Measurements on PbMg0.2233Nb0.4467Ti0.33O3 (film, effective thin-film e31,f, single-crystal film on SrTiO3/Si) yield a piezoelectric coefficient e31 of -27 C/m².
By experiment, one obtains for LiNbO3 (299 K) a piezoelectric coefficient e31 of 0.3 C/m².